{"formula": "LiAlSi2O6 (β-spodumene, specific gravity)", "source": "lab-measured", "density [g/cm³]": 2.4}
{"formula": "TlIO3 (perovskite type)", "source": "lab-measured", "density [g/cm³]": 6.865}
{"formula": "Zn2(AsO4)(OH) (adamite)", "source": "lab-measured", "density [g/cm³]": 4.32}
{"formula": "NpO2 (cubic)", "source": "lab-measured", "density [g/cm³]": 11.11}
{"formula": "S (β (monoclinic))", "source": "lab-measured", "density [g/cm³]": 1.982}
{"formula": "RhBi", "source": "lab-measured", "density [g/cm³]": 12.65}
{"formula": "Al2O3 (ceramic, typical dense refractory, porosity 0-5%)", "source": "lab-measured", "density [g/cm³]": 3.97}
{"formula": "PbCu(AsO4)(OH) (Pnma, duftite-α, measured specific gravity, natural mineral)", "source": "lab-measured", "density [g/cm³]": 6.4}
{"formula": "UO2(NH2O)2(H2O)3 (Pbcn)", "source": "lab-measured", "density [g/cm³]": 3.27}
{"formula": "CsI (Tl-doped scintillator)", "source": "lab-measured", "density [g/cm³]": 4.53}
{"formula": "In2O3 (film, ion-beam sputtered at 1400 eV, 95.8% dense)", "source": "lab-measured", "density [g/cm³]": 6.82}
{"formula": "Ag3SbS3 (pyrargyrite)", "source": "lab-measured", "density [g/cm³]": 5.82}